Reported measurements

composition, source, Schottky barrier for electrons [eV]
"GaAs (n-type, HCl:H2O cleaned, as-deposited contact, with Mn)", lab-measured, 0.77
"SiC (film, (0001) face, 6H, C face, sublimation epitaxial layer, KOH etched, with Au)", lab-measured, 2
"ZnO (film, organic solvent, toluene and DMSO treated, ideality factor 1.4, with Pd)", lab-measured, 0.68
"Ge (n-type, with Cu)", lab-measured, 0.51
"GaAs (clean GaAs surface, with Ti)", lab-measured, 0.83
"GaN (film, 7.1e+15 carriers per cm³, n-type, 100 um diode, ideality factor 1.03, with Ni)", lab-measured, 0.8
"Si ((001) face, n-type, defect-free region, with CoSi2)", lab-measured, 0.76
"Si (n-type, ~0.5 ohm cm, with Al)", lab-measured, 0.61
"Al0.48In0.52As (2.6e+16 carriers per cm³, n-type, Ti/Pt/Au contact stack, with Ti)", lab-measured, 0.685
"Si (n-type, ~0.5 ohm cm, with Ag)", lab-measured, 0.68
"SiC (P63mc, (0001) face, 6H, n-type, Si-face, as-deposited contact, with Mg)", lab-measured, 0.3
"Si (n-type, with GdSi2)", lab-measured, 0.37